Laboratory data

Task: give the experimental result for ZnO (acid etched, with Pd).
Answer: Schottky barrier for electrons 0.59 eV

Task: give the experimental result for GaN (typical approximate value, with Ni).
Answer: Schottky barrier for electrons 1 eV

Task: give the experimental result for InP (n-type, Ni/Cu bilayer contact, with Cu).
Answer: Schottky barrier for electrons 0.78 eV

Q: What Schottky barrier for electrons has been measured for Si (n-type, barrier lowering neglected, with W, 300 K)?
A: 0.67 eV.

Q: What Schottky barrier for electrons has been measured for TiO2 (film, approximate, after annealing at 250 C in air, with Ag)?
A: 0.9 eV.

Task: give the experimental result for Si ((111) face, type B epitaxial interface, possibly 7-fold, with CoSi2).
Answer: Schottky barrier for electrons 0.5 eV

Task: give the experimental result for Si (lightly doped n-type, with Er).
Answer: Schottky barrier for electrons 0.33 eV

Q: What Schottky barrier for electrons has been measured for ZnO ((000-1) face, low-defect crystal, solvent cleaned, air-exposed, ideality factor 1.66, with Ir)?
A: 0.54 eV.

Q: What Schottky barrier for electrons has been measured for Si ((111) face, flat-band barrier, unreconstructed (1x1) interface, with Ag, 298 K)?
A: 0.78 eV.

Task: give the experimental result for ZnO (with In, 300 K).
Answer: Schottky barrier for electrons 0.3 eV

Q: What Schottky barrier for electrons has been measured for CdS (n-type, chemically prepared surface, with Pd, 300 K)?
A: 0.62 eV.

Task: give the experimental result for GaAs (n-type, with Au).
Answer: Schottky barrier for electrons 0.88 eV

Task: give the experimental result for SiC (4H, sputter-deposited contact, ideality factor 1.04, with Ti).
Answer: Schottky barrier for electrons 1.33 eV

Task: give the experimental result for Si (n-type, zero bias, with Cu, 298 K).
Answer: Schottky barrier for electrons 0.58 eV

Q: What Schottky barrier for electrons has been measured for Ga2O3 ((010) face, β, with Pt, 300 K)?
A: 1.59 eV.

Task: give the experimental result for ZnO ((000-1) face, chemically cleaned, air-exposed, highest value, ideality factor 1.06, with Ag).
Answer: Schottky barrier for electrons 0.97 eV

Task: give the experimental result for ZnO (ZnO on Si, diode ideality factor 2.40, with Pd).
Answer: Schottky barrier for electrons 0.77 eV

Q: What Schottky barrier for electrons has been measured for InP (vacuum cleaved, with Au, 300 K)?
A: 0.52 eV.

Task: give the experimental result for SiO2 (amorphous, film, relative to Al barrier taken as 3.2 eV, with Cu).
Answer: Schottky barrier for electrons 3.8 eV

Task: give the experimental result for ZnO ((0001) face, n-type, Zn-terminated, hydrogen peroxide-treated surface, ideality factor 1.15, with Pt).
Answer: Schottky barrier for electrons 0.89 eV

Q: What Schottky barrier for electrons has been measured for SiC (P63mc, (0001) face, 6H, n-type, Si-face, as-deposited contact, with Ti)?
A: 0.73 eV.

Task: give the experimental result for SiC (P63mc, (000-1) face, 6H, laterally homogeneous, extrapolated to n=1, with Ti).
Answer: Schottky barrier for electrons 1.11 eV

Q: What Schottky barrier for electrons has been measured for GaAs (n-type, with Mg)?
A: 0.62 eV.

Task: give the experimental result for CdTe (n-type, with Au, 300 K).
Answer: Schottky barrier for electrons 0.86 eV

Task: give the experimental result for GaAs ((100) face, n-type, CE surface, with Au, 300 K).
Answer: Schottky barrier for electrons 0.81 eV

Task: give the experimental result for GaAs (n-type, with ErAs).
Answer: Schottky barrier for electrons 0.84 eV

Task: give the experimental result for GaAs (approximate, contact annealed at 450 C, with Ti).
Answer: Schottky barrier for electrons 0.84 eV

Q: What Schottky barrier for electrons has been measured for ZnS (vacuum cleaved, with Au, 300 K)?
A: 2 eV.

Task: give the experimental result for SrTiO3 (n-type, in air, with Pt).
Answer: Schottky barrier for electrons 0.6 eV

Q: What Schottky barrier for electrons has been measured for Si (lightly doped n-type, with Re)?
A: 0.75 eV.

Task: give the experimental result for MoTe2 (thin flake, using measured gap of 0.82 eV, with Pd).
Answer: Schottky barrier for electrons 0.42 eV

Task: give the experimental result for ZnO ((000-1) face, remote oxygen plasma, vacuum unbroken, with Pd).
Answer: Schottky barrier for electrons 0.68 eV